SiC (F-43m, β, cubic) by measurement -> standard entropy 16.6 J/(mol K)
Ca4Al2(CO3)0.5(OH)13(H2O)5.5 (AFm, 298 K) by measurement -> standard entropy 713 J/(mol K)
ZnS (P63mc, wurtzite, 298 K) by measurement -> standard entropy 58.844 J/(mol K)
MgCl2 (R-3m, chloromagnesite, 298 K) by measurement -> standard entropy 89.63 J/(mol K)
Sr3(AsO4)2 (298 K) by measurement -> standard entropy 255.22 J/(mol K)
GeSe2 (298 K) by measurement -> standard entropy 112.55 J/(mol K)
SrSeO3 (derived from solubility product and reaction enthalpy, uncertainty 14.6, 298.15 K) by measurement -> standard entropy 104.7 J/(mol K)
TiS2 (hexagonal, 298 K) by measurement -> standard entropy 78.2 J/(mol K)
Mg3Sb2 (298 K) by measurement -> standard entropy 136.7 J/(mol K)
VCl2 (298 K) by measurement -> standard entropy 97.1 J/(mol K)
B (298 K) by measurement -> standard entropy 5.87 J/(mol K)
InN (hexagonal, 298 K) by measurement -> standard entropy 43.5 J/(mol K)